Values from experiment

Task: give the experimental result for Gd (atomization enthalpy at 298 K, 298 K).
Answer: cohesive energy 397.5 kJ/mol

Task: give the experimental result for Mn (enthalpy of atomisation at 298 K, 298 K).
Answer: cohesive energy 284.5 kJ/mol

Q: What cohesive energy has been measured for Nd (sublimation enthalpy)?
A: 325 kJ/mol.

Q: What cohesive energy has been measured for Sn (enthalpy of atomization at 25 C, 298 K)?
A: 302 kJ/mol.

Task: give the experimental result for Sn (enthalpy of atomization at 298 K, 298 K).
Answer: cohesive energy 301 kJ/mol

Q: What cohesive energy has been measured for GaAs (F-43m, zincblende, heat of atomization at 298 K, from thermochemical data, 298 K)?
A: 663 kJ/mol.

Task: give the experimental result for Sr (heat of sublimation).
Answer: cohesive energy 160.6 kJ/mol

Q: What cohesive energy has been measured for AgI (enthalpy of atomisation at 298 K, 298 K)?
A: 453.23 kJ/mol.

Q: What cohesive energy has been measured for B2O3 (enthalpy of atomisation at 298.15 K, 298 K)?
A: 3145.7 kJ/mol.

Q: What cohesive energy has been measured for Li (atomisation enthalpy at 298 K, 298 K)?
A: 160.7 kJ/mol.

Task: give the experimental result for Tc (sublimation enthalpy at 298.15 K, 298 K).
Answer: cohesive energy 661 kJ/mol

Q: What cohesive energy has been measured for Sr (standard enthalpy of atomisation, not 0 K, 298 K)?
A: 163.6 kJ/mol.

Task: give the experimental result for Li (heat of atomization of the solid).
Answer: cohesive energy 161 kJ/mol

Q: What cohesive energy has been measured for K (Im-3m, bcc, enthalpy of atomisation)?
A: 89 kJ/mol.

Task: give the experimental result for Zr (heat of sublimation at 298 K, 298 K).
Answer: cohesive energy 600.8 kJ/mol

Task: give the experimental result for Cs (atomisation enthalpy at 298 K, 298 K).
Answer: cohesive energy 78.2 kJ/mol

Q: What cohesive energy has been measured for Rb (energy of vaporisation to atoms, 298 K)?
A: 85.81 kJ/mol.

Q: What cohesive energy has been measured for Be (standard enthalpy of atomization, not 0 K, 298 K)?
A: 324.3 kJ/mol.

Q: What cohesive energy has been measured for Tb (P63/mmc, hcp)?
A: 393.56 kJ/mol.

Task: give the experimental result for Mo (Im-3m, bcc).
Answer: cohesive energy 657.3 kJ/mol

Q: What cohesive energy has been measured for La (hcp, standard enthalpy of atomisation, 298 K)?
A: 423 kJ/mol.

Task: give the experimental result for Ge (enthalpy of atomisation at 298 K, 298 K).
Answer: cohesive energy 372 kJ/mol

Q: What cohesive energy has been measured for Al (sublimation enthalpy)?
A: 326 kJ/mol.

Task: give the experimental result for Na2SO4 (enthalpy of atomisation at 298.15 K, 298.15 K).
Answer: cohesive energy 2877.2 kJ/mol